Reported measurements

SiO2 (P42/mnm, stishovite, 298 K) by measurement -> unit cell a = 4.179 Å, c = 2.665 Å
GdCa4O(BO3)3 by measurement -> unit cell a = 8.106 Å, b = 16.028 Å, c = 3.557 Å
In0.8Mo6Se6 (M2Mo6X6 type, hexagonal) by measurement -> unit cell a = 8.565 Å, c = 4.493 Å
TiC0.53 (film) by measurement -> unit cell a = 4.3 Å
TiH1.99 (Fm-3m, cubic, defect CaF2 type) by measurement -> unit cell a = 4.454 Å
PdScSi (Co2Si type) by measurement -> unit cell a = 6.543 Å, b = 4.069 Å, c = 7.396 Å
Ni50Mn37Sn13 (10M martensite) by measurement -> unit cell a = 4.317 Å, b = 5.621 Å, c = 21.808 Å
Ag1.55Cu0.45S (jalpaite (form III, tetragonal), 298 K) by measurement -> unit cell a = 8.673 Å, c = 11.756 Å
KAlP2O7 (monoclinic) by measurement -> unit cell c = 8.045 Å
Na5B2P3O13 (monoclinic) by measurement -> unit cell a = 6.711 Å, b = 11.618 Å, c = 7.686 Å
TaSiAs (P4/nmm, tetragonal) by measurement -> unit cell a = 3.499 Å, c = 7.857 Å
OsP4 (h (triclinic), 298 K) by measurement -> unit cell a = 7.54 Å, b = 7.153 Å, c = 4.718 Å
Bi2.5Na2.5Nb4O15 (Aurivillius n=4) by measurement -> unit cell a = 5.51 Å, b = 5.478 Å, c = 40.553 Å
Zn3In2S6 (hexagonal) by measurement -> unit cell c = 18.7 Å
Hf (P63/mmc, hcp) by measurement -> unit cell a = 3.2 Å, c = 5.08 Å
Cs2PbCu(NO2)6 (β', Fmmm pseudocell, very slightly monoclinic, 293 K) by measurement -> unit cell a = 11.04 Å, b = 11.01 Å, c = 10.74 Å
CeFe4Al8 (I4/mmm, CeMn4Al8 type) by measurement -> unit cell a = 8.806 Å, c = 5.048 Å
Hf48Rh52 (Pm-3m, CsCl type) by measurement -> unit cell a = 3.248 Å
ZnIn2S4 (polytype VI_a) by measurement -> unit cell c = 74.04 Å
Pd2MnGe (Fm-3m, L2_1, partially disordered) by measurement -> unit cell a = 6.182 Å
SnO (B10 or B11 type) by measurement -> unit cell a = 3.8 Å, c = 4.82 Å
Co(NH3)6I3 (Fm-3m, (NH4)3AlF6 type) by measurement -> unit cell a = 10.88 Å
Ni49.7Mn24.3Ga26.0 (298 K) by measurement -> unit cell a = 5.84 Å
ThIrAl (P-62m, Fe2P type, along c) by measurement -> unit cell c = 4.142 Å